{"formula": "TiO2 (tetragonal)", "source": "experimental", "density [g/cm³]": 4.26}
{"formula": "BaCO3 (Pnma, witherite)", "source": "experimental", "density [g/cm³]": 4.291}
{"formula": "Co5Y (hexagonal)", "source": "experimental", "density [g/cm³]": 7.59}
{"formula": "Ag6.504Hg0.912GeSe6 (β-phase, cubic, calculated from X-ray data)", "source": "experimental", "density [g/cm³]": 7.333}
{"formula": "Ca3Al2Si3O12 (Ia-3d, grossular garnet, natural hessonite)", "source": "experimental", "density [g/cm³]": 3.65}
{"formula": "FeCO3 (R-3c, siderite, specific gravity of mineral)", "source": "experimental", "density [g/cm³]": 3.85}
{"formula": "SrAl3(PO4)(SO4)(OH)6 (svanbergite, calculated from X-ray cell)", "source": "experimental", "density [g/cm³]": 3.18}
{"formula": "Li (initial density of shock-wave samples)", "source": "experimental", "density [g/cm³]": 0.534}
{"formula": "Ca2B6O11(H2O)7 (P-1, meyerhofferite, X-ray density from cell)", "source": "experimental", "density [g/cm³]": 2.125}
{"formula": "Sm2Fe17N2 (R-3m, Th2Zn17 type)", "source": "experimental", "density [g/cm³]": 7.69}
{"formula": "Mg2SiO4 (γ-spinel)", "source": "experimental", "density [g/cm³]": 3.56}
{"formula": "CdSiP2 (298 K)", "source": "experimental", "density [g/cm³]": 3.97}